Reported measurements

[experimental] Ge (non-degenerate p-type Ge on non-degenerate GaAs, approximate, derived from built-in voltages, with GaAs, 298 K): size of the conduction band offset = 0.15 eV
[experimental] In0.53Ga0.47As (with InP, InP's edge is higher): size of the conduction band offset = 0.22 eV
[experimental] In0.49Ga0.51P (with GaAs, In0.49Ga0.51P's edge is higher): size of the conduction band offset = 0.22 eV
[experimental] GaAs (p+-GaAs on n-4H-SiC, surface-activated bonding, unannealed, with SiC, 298 K): size of the conduction band offset = 0.17 eV
[experimental] ZrO2 (film, SiC is 4H polytype, with SiC, ZrO2's edge is higher): size of the conduction band offset = 1.6 eV
[experimental] SiO2 (approximate, gate oxide on Si, with Si, SiO2's edge is higher): size of the conduction band offset = 3.2 eV
[experimental] Ga2O3 (Al2O3 by ALD, with Al2O3, Al2O3's edge is higher): size of the conduction band offset = 2.23 eV
[experimental] Al2O3 (film, approximate, GaN pretreated in O2, annealed at 400 C, 1 V forward bias, with GaN, Al2O3's edge is higher): size of the conduction band offset = 1.6 eV
[experimental] InAs (approximate value, with AlSb, AlSb's edge is higher): size of the conduction band offset = 1.45 eV
[experimental] BaTiO3 (film, approximate; epitaxial a-axis film on Ge with half-monolayer Sr template, with Ge): size of the conduction band offset = 0.1 eV
[experimental] InN (cleaved heterojunction, with GaN): size of the conduction band offset = 1.97 eV
[experimental] InAs (with AlSb, AlSb's edge is higher, 300 K): size of the conduction band offset = 1.35 eV
[experimental] Ta2O5 (with Si, Ta2O5's edge is higher): size of the conduction band offset = 0.77 eV
[experimental] InP ((001) face, with SrF2): size of the conduction band offset = 3.46 eV
[experimental] ZrO2 (film, ZrO2 by atomic layer deposition, with GaN, ZrO2's edge is higher): size of the conduction band offset = 1.2 eV
[experimental] Si3N4 (amorphous, film, both layers hydrogenated amorphous, approximate, with Si): size of the conduction band offset = 2.2 eV
[experimental] GaAs (film, with Al0.27Ga0.73As, Al0.27Ga0.73As's edge is higher, 120 K): size of the conduction band offset = 0.2 eV
[experimental] (Al0.35Ga0.65)2O3 (film, ALD Al2O3 on PLD film, type I, with Al2O3, Al2O3's edge is higher): size of the conduction band offset = 1.27 eV
[experimental] ZnSe (between Gamma conduction band edges, with BeTe, BeTe's edge is higher): size of the conduction band offset = 2.3 eV
[experimental] Al2O3 (film, plasma-enhanced ALD Al2O3, with GaN): size of the conduction band offset = 2.1 eV
[experimental] In0.53Ga0.47As (with InP, InP's edge is higher): size of the conduction band offset = 0.21 eV
[experimental] ZrO2 (film, 3.2 nm film, with Si, ZrO2's edge is higher): size of the conduction band offset = 1.23 eV
[experimental] GaN ((0001) face, sputtered polycrystalline ZnO on GaN(0001), type II, with ZnO): size of the conduction band offset = 0.53 eV
[experimental] Al0.48In0.52As (with Ga0.47In0.53As): size of the conduction band offset = 0.55 eV
[experimental] MoS2 (atomically thin van der Waals heterostructure, with MoTe2): size of the conduction band offset = 0.46 eV
[experimental] SiO2 (amorphous, SiC is the 4H polytype, with SiC, SiO2's edge is higher): size of the conduction band offset = 2.7 eV
[experimental] Ge (n-Ge/p-GaAs heterojunction, with GaAs, GaAs's edge is higher, 296 K): size of the conduction band offset = 0.19 eV
[experimental] Si3N4 (amorphous, film, with SiO2): size of the conduction band offset = 1.1 eV
[experimental] InP ((001) face, with CaF2): size of the conduction band offset = 4.56 eV
[experimental] (Al0.65Ga0.35)2O3 (film, ALD Al2O3 on PLD film, type I, with Al2O3, Al2O3's edge is higher): size of the conduction band offset = 0.67 eV
[experimental] Si (approximate; crystalline Si (100) with amorphous nitride film; Si gap taken as 1.1 eV, with Si0.7N0.3, Si0.7N0.3's edge is higher): size of the conduction band offset = 0.1 eV
[experimental] CdSe (amorphous Si on cleaved CdSe, staggered gaps, with Si, Si's edge is higher): size of the conduction band offset = 0.57 eV